By experiment, one obtains for Ce0.8Sm0.16Ca0.04O1.88 (ceramic, total conductivity in air, oxygen content nominal, for O, 623 to 873 K) an activation energy of ionic conduction of 0.87 eV.
By experiment, one obtains for BaTiO3 (ceramic, extrinsic, oxygen vacancies from acceptor impurities, from conductivity minima, for O) an activation energy of ionic conduction of 1.1 eV.